Table 4. Bandgap of some solids
Material	$E_g$ (eV)
CaPt₃P	0
PtS	0.64